Experimental results

[experimental] YFe10.5V1.5N (I4/mmm, ThMn12 type): Curie temperature = 793 K
[experimental] EuO0.9F0.1 (polycrystal, composition approximate): Curie temperature = 66 K
[experimental] CeCo12B6: Curie temperature = 135 K
[experimental] Y(Co0.81Al0.19)2: Curie temperature = 7 K
[experimental] ErFe7.8Mn4.2 (I4/mmm, ThMn12 type, in 50 Oe): Curie temperature = 154 K
[experimental] MgFe2O4: Curie temperature = 700 K
[experimental] HoOs2: Curie temperature = 9 K
[experimental] Pr2Fe17C2.5 (R-3m, Th2Zn17 type, C content approximate): Curie temperature = 653 K
[experimental] MnCr1.8Al0.2O4 (Fd-3m, spinel): Curie temperature = 53 K
[experimental] Gd3Fe5O12 (Ia-3d, garnet): Curie temperature = 560 K
[experimental] Nd(Fe0.5Co0.5)2 (Fd-3m, C15 Laves): Curie temperature = 469 K
[experimental] Fe2.25Ni0.75P: Curie temperature = 525 K
[experimental] CeRh3B2 (given only as magnetic ordering temperature): Curie temperature = 115 K
[experimental] Gd0.35Dy0.35Nd0.3: Curie temperature = 165 K
[experimental] Bi0.1Ca0.9MnO3: Curie temperature = 114 K
[experimental] MnCoGe (P63/mmc, Ni2In type, approximate): Curie temperature = 275 K